{"formula": "NdIr4P9Ge3 (Im-3, filled skutterudite)", "source": "lab-measured", "unit cell": "a = 8.196 Å"}
{"formula": "Hg (R-3m, hR1, hexagonal axes)", "source": "lab-measured", "unit cell": "a = 3.47 Å, c = 6.74 Å"}
{"formula": "KRh4Sb10Si2 (Im-3, filled skutterudite)", "source": "lab-measured", "unit cell": "a = 9.248 Å"}
{"formula": "ThPb3 (Pm-3m, powder, L12)", "source": "lab-measured", "unit cell": "a = 4.855 Å"}
{"formula": "Ta2N (P-31m, trigonal)", "source": "lab-measured", "unit cell": "a = 5.255 Å, c = 4.919 Å"}
{"formula": "Nb7P4 (Nb7P4 type, mC44)", "source": "lab-measured", "unit cell": "a = 14.95 Å, b = 3.44 Å, c = 13.848 Å"}
{"formula": "NaB3O3(OH)4 (ameghinite)", "source": "lab-measured", "unit cell": "a = 18.428 Å, b = 9.882 Å, c = 6.326 Å"}
{"formula": "SrNd2RuO6 (structure not determined, space group uncertain)", "source": "lab-measured", "unit cell": "a = 11.48 Å, c = 28.05 Å"}